Laboratory data

According to lab measurements, BaSnO3 (Pm-3m, cubic perovskite) has a static permittivity of 18.
According to lab measurements, Sm0.5Na0.5TiO3 (perovskite, at 10 GHz) has a static permittivity of 80.
According to lab measurements, TiO2 (ceramic, microwave, doped with 0.05 mol% Fe) has a static permittivity of 104.
In the laboratory, Li2MoO4 (R-3, ceramic, rhombohedral R-3, microwave frequency, cold sintered, 95.7% dense) shows a static permittivity of 5.61.
According to lab measurements, BiNbO4 (ceramic, microwave, with 0.8 wt% V2O5 sintering aid, sintered 960 C) has a static permittivity of 42.7.
According to lab measurements, RbH2AsO4 (neither constant stress nor constant strain, along c) has a static permittivity of 28.5.
In the laboratory, Ca(La0.5Nb0.5)O3 (ceramic, perovskite, microwave frequency) shows a static permittivity of 23.
In the laboratory, LiTaO3 (in the basal plane) shows a static permittivity of 42.6.
According to lab measurements, Na0.91La0.09Nb0.82Ti0.18O3 (ceramic) has a static permittivity of 880.
In the laboratory, NH4H2AsO4 (constant stress, along c) shows a static permittivity of 14.
In the laboratory, KCl shows a static permittivity of 4.68.
According to lab measurements, KAl2(AlSi3O10)(OH)2 (muscovite, at 60 Hz) has a static permittivity of 6.5.
According to lab measurements, PbZrO3 (ceramic, 2 mol% CeO2 doped, excess PbO, near 450 MHz, approximate) has a static permittivity of 110.
In the laboratory, BaTiO3 (tetragonal, single-domain, constant strain (clamped), along c, 298 K) shows a static permittivity of 105.
According to lab measurements, BaTiO3 (at 1.5 MHz, 453 K) has a static permittivity of 1500.
In the laboratory, BaTiO3 (clamped, 250 MHz, in the basal plane, 298 K) shows a static permittivity of 2300.
In the laboratory, Si3N4 (amorphous, film, approximate average) shows a static permittivity of 7.
According to lab measurements, TiO2 (film, reactively sputtered oxide) has a static permittivity of 62.
According to lab measurements, NH4H2PO4 (45-deg z-cut plate, along c) has a static permittivity of 14.
In the laboratory, LiNbO3 (3m, constant stress (unclamped), along c) shows a static permittivity of 29.
According to lab measurements, Zr0.8Sn0.2TiO4 (ceramic, microwave frequency) has a static permittivity of 38.9.
According to lab measurements, Al2O3 (corundum, typical rounded value, at MHz to GHz) has a static permittivity of 9.
According to lab measurements, Al2O3 (at 100 Hz to 8 GHz, along c, 298 K) has a static permittivity of 11.54.
In the laboratory, Ti2O3 (along c) shows a static permittivity of 44.1.
According to lab measurements, Be3Al2Si6O18 (beryl, at radio frequency, along c) has a static permittivity of 6.18.
In the laboratory, SiO2 (amorphous, silica glass, transparent silica glass, at 30 GHz) shows a static permittivity of 3.81.
According to lab measurements, ZnGa2O4 (Fd-3m, ceramic, spinel, at 9 GHz, depends on ceramic density) has a static permittivity of 9.8.
According to lab measurements, HgTe (zincblende, 300 K) has a static permittivity of 21.
According to lab measurements, CoK2(SO4)2(H2O)6 (monoclinic, static (infinite wavelength), along b) has a static permittivity of 10.71.
In the laboratory, BaTiO3 (unclamped, at 100 kHz, along a, 298 K) shows a static permittivity of 3600.
In the laboratory, Ba3Sr2Ta4O15 (ceramic, microwave frequency) shows a static permittivity of 34.3.
According to lab measurements, Ba4(Nd0.95Bi0.05)9.33Ti18O54 (ceramic, microwave frequency) has a static permittivity of 83.9.